{"formula": "NdMo6Se8 (Chevrel phase, upper end of transition width, zero pressure)", "source": "measured", "superconducting temperature [K]": 8.22}
{"formula": "LiTi2O4 (Fd-3m, spinel, highest reported value)", "source": "measured", "superconducting temperature [K]": 13.7}
{"formula": "Hg0.8Tl0.2Ba2Ca4Cu5O12.694 (ceramic, onset, as sintered)", "source": "measured", "superconducting temperature [K]": 110}
{"formula": "FeSe0.96 (tetragonal PbO type, onset)", "source": "measured", "superconducting temperature [K]": 9.4}
{"formula": "Tl2Sr2CaCu2O8", "source": "measured", "superconducting temperature [K]": 44}
{"formula": "Sn (crystalline bulk element, uncharged)", "source": "measured", "superconducting temperature [K]": 3.72}
{"formula": "La (P63/mmc, α)", "source": "measured", "superconducting temperature [K]": 5}
{"formula": "Na0.3CoO2(H2O)1.3 (sample aged 5 days, entropy-conserving construction)", "source": "measured", "superconducting temperature [K]": 4.65}
{"formula": "Nb3Sn0.96Al0.04 (Pm-3n, Cr3Si type)", "source": "measured", "superconducting temperature [K]": 18}
{"formula": "V3Si (Pm-3n, A15)", "source": "measured", "superconducting temperature [K]": 16.5}
{"formula": "Nb (RRR = 100)", "source": "measured", "superconducting temperature [K]": 9.25}
{"formula": "ErMo6Se8 (R-3, Mo6PbS8 type)", "source": "measured", "superconducting temperature [K]": 6.2}
{"formula": "Mo0.6Re0.4 (bcc)", "source": "measured", "superconducting temperature [K]": 12.6}
{"formula": "NbN", "source": "measured", "superconducting temperature [K]": 16.1}
{"formula": "La1.8Sr0.2Cu0.99Zn0.01O4 (onset, oxygen content 4-y)", "source": "measured", "superconducting temperature [K]": 29}
{"formula": "ErRh4B4 (superconductivity suppressed below 0.9 K by ferromagnetic order)", "source": "measured", "superconducting temperature [K]": 8.5}